Experimental results

## Ca5(PO4)3OH (ceramic, hydroxyapatite, dense, sintered at atmospheric pressure)
Measured results
bulk modulus: 81.5 GPa

## Cs (4 K)
Measured results
bulk modulus: 2.1 GPa